Laboratory data

Experiments find that Al3(PO4)(OH)6(H2O)6 (at 589 nm, evansite, natural, colorless, isotropic, approximate) has a refractive index of 1.485.